Measured properties

Ag (Fm-3m, fcc) | measured | vacancy migration energy 0.65 eV
Au (monovacancy, from analysis of self-diffusion and equilibrium data) | measured | vacancy migration energy 0.89 eV
MgO (periclase, from O diffusion, taken as migration enthalpy, for O) | measured | vacancy migration energy 2.7 eV
LiBr (for Li, 433 to 633 K) | measured | vacancy migration energy 0.43 eV
NaCl (Fm-3m, rocksalt, for Na) | measured | vacancy migration energy 0.74 eV
Al | measured | vacancy migration energy 0.64 eV
NaCl (cation migration, for Na) | measured | vacancy migration energy 0.68 eV
KBr (for K) | measured | vacancy migration energy 0.6 eV
Fe (α (bcc), irradiated sample) | measured | vacancy migration energy 0.55 eV
CsBr (for Br, 593 to 823 K) | measured | vacancy migration energy 0.27 eV
Cu0.7Zn0.3 (α, single vacancies, from short-range-order kinetics) | measured | vacancy migration energy 0.64 eV
BaF2 (Fm-3m, fluorite, anion vacancy, well below Tc, for F) | measured | vacancy migration energy 0.5 eV
Au (Fm-3m, fcc, monovacancy, from mono- and divacancy analysis of self-diffusion) | measured | vacancy migration energy 0.89 eV
ZnSe (electron-irradiated, for Zn) | measured | vacancy migration energy 1.3 eV
Ni (single vacancy) | measured | vacancy migration energy 1.2 eV
Al (fcc) | measured | vacancy migration energy 0.65 eV
KCl (free vacancy, for Cl) | measured | vacancy migration energy 0.92 eV
PbFCl (for F) | measured | vacancy migration energy 0.53 eV
Zr0.88Y0.24O2.12 (fluorite, from oxygen-vacancy mobility, doped with Y2O3, for O) | measured | vacancy migration energy 0.99 eV
Pt | measured | vacancy migration energy 1.4 eV
Au (fcc) | measured | vacancy migration energy 0.71 eV
MgO (from magnesium vacancy diffusivity, for Mg) | measured | vacancy migration energy 2.3 eV
KN3 (for K, along c) | measured | vacancy migration energy 0.6 eV
W (Im-3m, bcc, diffusion activation energy minus positron vacancy formation energy) | measured | vacancy migration energy 1.5 eV